For Pr5Si3, the band gap is zero.

Pr has a band gap of 0 eV. It is a metal.